Experimental results

As measured, Ga (solid, below melting point) is found to have a linear thermal expansion coefficient of 18.3 10⁻⁶/K. Si3N4 (α, 273 to 1673 K) was studied experimentally, and its linear thermal expansion coefficient equals 2.7 10⁻⁶/K. As measured, BeO (along c, 301 to 525 K) is found to have a linear thermal expansion coefficient of 6.3 10⁻⁶/K. (ZrO2)0.97(Y2O3)0.03 (tetragonal, mean) was studied experimentally, and its linear thermal expansion coefficient equals 10.8 10⁻⁶/K. As measured, Al (293 to 473 K) is found to have a linear thermal expansion coefficient of 24.58 10⁻⁶/K. Al2O3 (99% alumina) was studied experimentally, and its linear thermal expansion coefficient equals 6.3 10⁻⁶/K. Ag3SbS3 (pyrargyrite, in the basal plane, 313 K) was studied experimentally, and its linear thermal expansion coefficient equals 20.1 10⁻⁶/K. Al2O3 (polycrystal, 273 to 1000 K) was studied experimentally, and its linear thermal expansion coefficient equals 7.83 10⁻⁶/K. As measured, Gd2O3 is found to have a linear thermal expansion coefficient of 10.44 10⁻⁶/K. Ni (873 K) was studied experimentally, and its linear thermal expansion coefficient equals 17.44 10⁻⁶/K. As measured, GaPO4 (powder, low-cristobalite, along b) is found to have a linear thermal expansion coefficient of 19.8 10⁻⁶/K. As measured, MnFe2O4 (298 to 1073 K) is found to have a linear thermal expansion coefficient of 12.5 10⁻⁶/K. As measured, Re (hcp, 293 to 373 K) is found to have a linear thermal expansion coefficient of 6.6 10⁻⁶/K. As measured, MgAl2O4 (ceramic, spinel, mean up to the upper temperature) is found to have a linear thermal expansion coefficient of 9.4 10⁻⁶/K. GaN (P63mc, wurtzite, along a, 250 to 600 K) was studied experimentally, and its linear thermal expansion coefficient equals 5 10⁻⁶/K. Al2O3 (ceramic, typical value, density 3.75 g/cm3, not fully dense) was studied experimentally, and its linear thermal expansion coefficient equals 8.1 10⁻⁶/K. As measured, Ba0.05Yb0.2Co4Sb12 (skutterudite, n-type) is found to have a linear thermal expansion coefficient of 12.2 10⁻⁶/K. Si3N4 (ceramic, hot-pressed, 1% MgO additive, Ceradyne 147A, 773 K) was studied experimentally, and its linear thermal expansion coefficient equals 2.6 10⁻⁶/K. As measured, Zr0.869Ti0.126Hf0.005 (polycrystal, forged alloy, 293 K) is found to have a linear thermal expansion coefficient of 5.19 10⁻⁶/K. As measured, Co (P63/mmc, hcp (A3), along c) is found to have a linear thermal expansion coefficient of 14 10⁻⁶/K. Fe (298 to 373 K) was studied experimentally, and its linear thermal expansion coefficient equals 12.2 10⁻⁶/K. Si3N4 (ceramic, sintered) was studied experimentally, and its linear thermal expansion coefficient equals 2.7 10⁻⁶/K. TiN (ceramic, typical value) was studied experimentally, and its linear thermal expansion coefficient equals 8.5 10⁻⁶/K. Sb2S3 (573 to 773 K) was studied experimentally, and its linear thermal expansion coefficient equals 17 10⁻⁶/K.